By experiment, one obtains for InAs (cubic, direct, 4.2 K) a band gap of 0.42 eV.

Measurements on Al2O3 (hexagonal) yield a band gap of 8.3 eV.

By experiment, one obtains for Cs2Te (p-type) a band gap of 3.2 eV.

Measurements on HgI2 (beta, orthorhombic, phase stable above 130 C) yield a band gap of 2.5 eV.

By experiment, one obtains for InSb (magnetoabsorption, 4 K) a band gap of 0.24 eV.

By experiment, one obtains for CdTe (film, grown by MOCVD) a band gap of 1.49 eV.

By experiment, one obtains for CuInSe2 (I-42d, film, chalcopyrite, free-exciton line plus calculated 7.6 meV exciton binding energy; epitaxial on GaAs(001), photoluminescence, 102 K) a band gap of 1.05 eV.

By experiment, one obtains for Ba6Ga2SnSe11 (monoclinic) a band gap of 1.99 eV.